| formula | piezoelectric coefficient d36 [pC/N], experimental |
|---|---|
| KH2PO4 | 21 |
| NH4H2PO4 (Z cut 0 degrees, face shear) | 48 |
| KH2PO4 (approximate value, 298 K) | 20 |
| CsH2AsO4 | 123 |
| RbH2PO4 (I-42d, tetragonal (paraelectric, phase III), 298 K) | 27 |
| KH2AsO4 | 19 |